Reported measurements

Q: What unit cell has been measured for Zr0.97Y0.06O2.03 (ceramic, tetragonal, fluorite-type face-centred cell)?
A: a = 5.09 Å, c = 5.17 Å.

Q: What unit cell has been measured for RbMnF3 (cubic)?
A: a = 4.25 Å.

Task: give the experimental result for Cu2Ge0.5Sn0.5Se3 (polycrystal, ZnS type, cubic).
Answer: unit cell a = 5.62 Å

Q: What unit cell has been measured for In2SnS4 (monoclinic, beta 109 deg cell)?
A: a = 28.61 Å, b = 3.85 Å, c = 15.83 Å.

Q: What unit cell has been measured for Rh2MnGe (Fm-3m, L2_1 Heusler)?
A: a = 6.03 Å.

Task: give the experimental result for NiP2 (Pa-3, pyrite).
Answer: unit cell a = 5.471 Å

Q: What unit cell has been measured for Fe3P (I-4, Fe3P type)?
A: a = 9.09 Å, c = 4.446 Å.

Task: give the experimental result for BiFe0.98Mn0.02O3 (R3c, film, on 120 nm Sr2Bi4Ti5O18 buffer, mixed with Pnma phase).
Answer: unit cell a = 5.581 Å, c = 13.829 Å

Q: What unit cell has been measured for Ce2O3 (hP5)?
A: a = 3.89 Å.

Q: What unit cell has been measured for Nd2CuO4 (tetragonal)?
A: a = 3.94 Å, c = 12.15 Å.

Q: What unit cell has been measured for Ca10(VO4)6Cl2 (P63/m, apatite)?
A: a = 10.13 Å.

Q: What unit cell has been measured for WO3 (β (orthorhombic, Pcnb), 623 K)?
A: a = 7.331 Å, b = 7.573 Å, c = 7.74 Å.

Task: give the experimental result for Ge (Fd-3m, diamond).
Answer: unit cell a = 5.631 Å

Q: What unit cell has been measured for Pr2Bi4Fe2Ti3O18 (orthorhombic)?
A: a = 5.424 Å, b = 5.435 Å, c = 49.9 Å.

Q: What unit cell has been measured for AlB12 (tetragonal)?
A: a = 10.16 Å, c = 14.28 Å.

Task: give the experimental result for NiPt (P4/mmm, L1_0, below 600 C).
Answer: unit cell a = 3.821 Å, c = 3.591 Å